Experimental results

compound	grain-boundary energy (experimental) [J/m²]
Pt (coherent {111} twin boundary, in vacuum, 1353 K)	0.15
Ag (fcc, twin boundary on (111))	0.008